Values from experiment

As measured, Fe (Im-3m, bcc (α), to hcp (epsilon), shock-induced; product possibly mixed with fcc) is found to have a transition pressure of 130 kbar.
EuS (Fm-3m, NaCl type, to CsCl structure) was studied experimentally, and its transition pressure equals 210 kbar.
As measured, Co2SiO4 (Pnma, olivine, to spinel, 1173 K) is found to have a transition pressure of 68 kbar.
As measured, Ce (α', to body-centred tetragonal, onset, preliminary, 473 K) is found to have a transition pressure of 100 kbar.
HgSe (F-43m, zincblende, to cinnabar structure) was studied experimentally, and its transition pressure equals 7 kbar.
KI (Fm-3m, NaCl structure, to CsCl structure (Pm3m)) was studied experimentally, and its transition pressure equals 18 kbar.
As measured, SmS (semiconducting, to intermediate-valence metallic phase, approximate, 300 K) is found to have a transition pressure of 6.5 kbar.
As measured, CeP (Fm-3m, NaCl type (B1), isostructural, to B1 with delocalized f electrons) is found to have a transition pressure of 90 kbar.
As measured, Fe3O4 (onset under shock compression) is found to have a transition pressure of 202 kbar.